Laboratory data

- Ni (Fm-3m, fcc, 298 K): saturation moment per atom (experimental) 0.61 μB
- LaMg0.6Ni0.4FeO4 (Pnma, powder, CaFe2O4 type, extrapolated to 0 K and infinite field): saturation moment per atom (experimental) 0.0326 μB
- Gd3Fe5O12 (garnet, 0 K): saturation moment per atom (experimental) 0.76 μB
- Sm2Fe17N3 (R-3m, Th2Zn17 type, rhombohedral): saturation moment per atom (experimental) 1.77 μB